Experimental results

According to lab measurements, KCl (Fm-3m, rock salt, to CsCl structure, 298 K) has a transition pressure of 19.6 kbar. In the laboratory, Mn2GeO4 (olivine, to β phase, approximate, 1073 K) shows a transition pressure of 40 kbar. In the laboratory, Fe3O4 (onset under shock compression) shows a transition pressure of 230 kbar. In the laboratory, Si (shock-induced, approximate) shows a transition pressure of 100 kbar. According to lab measurements, KNO3 (III, to phase IV, 327 K) has a transition pressure of 3.9 kbar. According to lab measurements, Fe0.8Co0.2 (α, to ε phase, on up-stroke) has a transition pressure of 190 kbar. According to lab measurements, La0.175Nd0.525Ca0.3MnO3 (O'-orthorhombic perovskite, to O-orthorhombic, 18O-exchanged sample) has a transition pressure of 10.5 kbar. According to lab measurements, Si (Fd-3m, diamond, to metallic β-Sn structure, approximate) has a transition pressure of 125 kbar. According to lab measurements, CaCO3 (R-3c, calcite, to CaCO3 II, metastable transition, 298 K) has a transition pressure of 15 kbar. According to lab measurements, Ce (Fm-3m, γ (fcc), to alpha phase, also fcc, 18% volume change) has a transition pressure of 7.5 kbar. According to lab measurements, NiS2 (insulator to metal transition, not a change to a named structure, 300 K) has a transition pressure of 35 kbar. In the laboratory, Fe (α, to ε) shows a transition pressure of 110 kbar. According to lab measurements, H2O (ice Ih, to high-density amorphous ice, 77 K) has a transition pressure of 10 kbar. In the laboratory, Cs (Fm-3m, A1 (fcc), from high-pressure A1 to A1 with smaller unit cell, 298 K) shows a transition pressure of 42.2 kbar. In the laboratory, TlNiF3 (6H, to 3C perovskite) shows a transition pressure of 30 kbar. According to lab measurements, Bi (R-3m, A7, to simple cubic, 298 K) has a transition pressure of 25 kbar. According to lab measurements, HgSe (cubic, to hexagonal semiconducting structure, approximate, 298 K) has a transition pressure of 10 kbar. According to lab measurements, BaF2 (Fm-3m, fluorite, to orthorhombic high-pressure phase (V_h^16); approximate) has a transition pressure of 23 kbar. In the laboratory, Ge (semiconductor to metallic phase) shows a transition pressure of 92 kbar. In the laboratory, SmS (black semiconducting, to gold metallic mixed-valent phase, first order) shows a transition pressure of 6.5 kbar. In the laboratory, Tl (II, to Tl III, equilibrium, 298 K) shows a transition pressure of 36.6 kbar. In the laboratory, CoGeO3 (clinopyroxene, decomposes to Co2GeO4 spinel + GeO2 rutile, 973 K) shows a transition pressure of 10 kbar. In the laboratory, SmS (Fm-3m, rock-salt, to isostructural mixed-valent phase, first order, approximate value, 298 K) shows a transition pressure of 6.5 kbar. According to lab measurements, BeF2 (to high-pressure modification, 298 K) has a transition pressure of 15.5 kbar. According to lab measurements, KI (Fm-3m, NaCl type, to CsCl type, approximate, 293 K) has a transition pressure of 20 kbar. According to lab measurements, Ni2SiO4 (Pnma, olivine, to spinel, 1273 K) has a transition pressure of 31 kbar. In the laboratory, H2O (ice VI, to ice VII) shows a transition pressure of 22 kbar. According to lab measurements, ZnO (P63mc, wurtzite, to rock-salt type, 673 K) has a transition pressure of 105 kbar. According to lab measurements, NiSO4 (III, to NiSO4 IV, read from phase diagram, 573 K) has a transition pressure of 37 kbar. In the laboratory, Se (amorphous, to metallic high-pressure phase, approximate) shows a transition pressure of 105 kbar. In the laboratory, Mg2SiO4 (Pnma, olivine, to spinel) shows a transition pressure of 155 kbar. According to lab measurements, Sm0.8Gd0.2S0.9Se0.1 (polycrystal, semiconducting, to metallic phase, 300 K) has a transition pressure of 4.8 kbar.